Laboratory data

| formula | heat capacity [cal/(mol K)], lab-measured |
|---|---|
| PbO2 (298 K) | 14.62 |
| UO2Cl2 (298 K) | 25.73 |
| CaSO4(H2O)2 (mean over range, 282 to 373 K) | 46.8 |
| K (298 K) | 7.16 |